Values from experiment

- SiO2 (amorphous, film, Poisson's ratio assumed 0.18): Young's modulus (measured) 66 GPa
- Pb (fcc, commercial purity): Young's modulus (measured) 16 GPa
- SiC (ceramic, unreinforced matrix, 100% dense): Young's modulus (measured) 440 GPa
- Ag (fcc): Young's modulus (measured) 77 GPa
- Ce0.45Nd0.45Fe3.5Co0.5Sb12 (filled skutterudite, p-type): Young's modulus (measured) 129.7 GPa
- Rh (fcc, dynamic, 293 K): Young's modulus (measured) 378 GPa
- Al2O3 (whisker, along its axis): Young's modulus (measured) 400 GPa
- TiB2 (ceramic): Young's modulus (measured) 523 GPa
- Zn (polycrystal, 293 K): Young's modulus (measured) 104.8 GPa
- Co: Young's modulus (measured) 214 GPa
- ZrB2 (polycrystal value derived from single-crystal data, 298 K): Young's modulus (measured) 525 GPa
- SiC (beta, CVD, 298 K): Young's modulus (measured) 465 GPa
- Cu (whisker, along its axis, 293 K): Young's modulus (measured) 120 GPa
- B4C: Young's modulus (measured) 480 GPa
- Fe75B25 (amorphous): Young's modulus (measured) 178 GPa
- Gd: Young's modulus (measured) 54.8 GPa
- Bi: Young's modulus (measured) 33 GPa
- Co (P63/mmc, hcp (A3)): Young's modulus (measured) 208.88 GPa
- Pb (Fm-3m, fcc): Young's modulus (measured) 23.5 GPa
- MoSi2 (ceramic, 0-10% porosity): Young's modulus (measured) 407 GPa
- V (873 K): Young's modulus (measured) 117.6 GPa
- Ti (P63/mmc, α (hcp), 293 K): Young's modulus (measured) 120.2 GPa
- Mo (bcc, 294 K): Young's modulus (measured) 317 GPa
- Rb (bcc, 298 K): Young's modulus (measured) 2.4 GPa